Reported measurements

Ag0.67Al0.33 by measurement -> electron–phonon coupling constant 0.306
Mo0.8Re0.2 (bcc, from measured Tc with mu* = 0.13, McMillan) by measurement -> electron–phonon coupling constant 0.68
Mg10Ir19B16 (I-43m, McMillan) by measurement -> electron–phonon coupling constant 0.66
Pb (recommended thermodynamic lambda) by measurement -> electron–phonon coupling constant 1.55
Nb3Sn (film, disordered film, residual resistivity 203 uohm cm, Tc 3.1 K, McMillan) by measurement -> electron–phonon coupling constant 0.6
Nb (inferred from critical-field deviation function using strong-coupling theory) by measurement -> electron–phonon coupling constant 0.91
Nb0.118Mo0.313Ru0.398Rh0.071Pd0.100 (hcp) by measurement -> electron–phonon coupling constant 0.63
MgB2 (from measured Tc and average phonon energy, mu* = 0.1 assumed, McMillan) by measurement -> electron–phonon coupling constant 0.9